{"formula": "TiSe0.5Te1.5", "source": "lab-measured", "unit cell": "a = 3.702 Å, c = 6.425 Å"}
{"formula": "RbZnF3 (Pm-3m, cubic perovskite, low-temperature phase)", "source": "lab-measured", "unit cell": "a = 4.11 Å"}